Values from experiment

Task: give the experimental result for ZnSe (298 K).
Answer: hole mobility 28 cm²/(V s)

Task: give the experimental result for ZnSe (4e+09 carriers per cm³, p-type, P-doped).
Answer: hole mobility 24 cm²/(V s)

Q: What hole mobility has been measured for Si (film, 6.3e+16 carriers per cm³, Ga-doped p-type, LPE from Sn melt, cooled 1 C/min)?
A: 198 cm²/(V s).

Q: What hole mobility has been measured for InP (film, p-type layer grown from Pr-treated melt, Hall, 298 K)?
A: 144 cm²/(V s).

Task: give the experimental result for GaN (P63mc, film, 1.8e+18 carriers per cm³, wurtzite, p-type, m-plane film on m-plane SiC, approximate value, along [11-20], Hall).
Answer: hole mobility 11.5 cm²/(V s)

Task: give the experimental result for SnS (P213, film, 7.9e+12 carriers per cm³, cubic).
Answer: hole mobility 75 cm²/(V s)

Q: What hole mobility has been measured for CdTe (polycrystal, p-type, melt-grown plate with Te inclusions, 298 K)?
A: 51 cm²/(V s).

Q: What hole mobility has been measured for PtSb2 (p-type, Hall, 77 K)?
A: 1770 cm²/(V s).

Q: What hole mobility has been measured for SiC (6H, p-type Acheson, Al-doped near 1e19 cm-3, maximum versus temperature, Hall, 200 K)?
A: 25 cm²/(V s).

Task: give the experimental result for Ge (intrinsic, lattice-limited, 300 K).
Answer: hole mobility 1900 cm²/(V s)

Q: What hole mobility has been measured for AlAs (maximum (intrinsic or purest) value, 300 K)?
A: 135 cm²/(V s).

Q: What hole mobility has been measured for CeFe4P12 (Im-3, polycrystal, 1.4e+19 carriers per cm³, filled skutterudite, p-type, hot-pressed, 99% dense, approximate)?
A: 25 cm²/(V s).

Q: What hole mobility has been measured for GaSb (pulled, est. impurities 2e17 cm-3, 77 K)?
A: 2200 cm²/(V s).

Task: give the experimental result for Ge (Fd-3m, diamond structure).
Answer: hole mobility 2700 cm²/(V s)

Task: give the experimental result for BeTe (F-43m, zincblende, 298 K).
Answer: hole mobility 20 cm²/(V s)

Task: give the experimental result for CuGaO2 (film, 1.7e+18 carriers per cm³, 298 K).
Answer: hole mobility 0.23 cm²/(V s)